LiNbO3 (R3c, clamped, congruent composition, along c, 298 K) | experimental | static permittivity 28
LiF | experimental | static permittivity 9.2
Ba10Mg0.25Ta7.9O30 (ceramic, microwave, sintered at 1600 C for 12 h) | experimental | static permittivity 28
CdTe (300 K) | experimental | static permittivity 9.4
PbTiO3 (ceramic, approximate; poled, along poling axis, constant stress (free)) | experimental | static permittivity 150
SiO2 (gate dielectric) | experimental | static permittivity 3.9
BaTiO3 (ceramic, sintered commercial hydrothermal powder, not fully dense, 293 K) | experimental | static permittivity 4090
K3Li2Nb5O15 (in the basal plane, 303 K) | experimental | static permittivity 309
CeO2 (ceramic, doped with 1 mol% Sm2O3, microwave frequency) | experimental | static permittivity 24
ZnO (representative bulk value) | experimental | static permittivity 11
NaCl (at 1592 Hz, along [100], 300 K) | experimental | static permittivity 5.9
Li2B4O7 (tetragonal (4mm), along a) | experimental | static permittivity 8.9
Eu2O3 (cubic, Mn2O3 type) | experimental | static permittivity 10
Si3N4 (ceramic, β, 298 K) | experimental | static permittivity 7.9
Sr2InNbO6 (ceramic, microwave frequency) | experimental | static permittivity 26
Si | experimental | static permittivity 11
GaN (clamped (constant strain), along c) | experimental | static permittivity 11
GaP (300 K) | experimental | static permittivity 11
InSb (300 K) | experimental | static permittivity 17
Bi24Fe2O39 (film, tetragonal, (201)-preferred orientation, annealed at 450 C, on Pt-coated Si) | experimental | static permittivity 113
Ca3Ba2Nb2TiO12 (ceramic, at 3.3 GHz) | experimental | static permittivity 66
ZnO (in the basal plane) | experimental | static permittivity 8.3
Ba0.54Sr0.36La0.1Ti0.95Mg0.05O3 (ceramic, at microwave frequency) | experimental | static permittivity 338
Ta2O5 (amorphous, film, at 100 kHz, annealed at 500 C) | experimental | static permittivity 29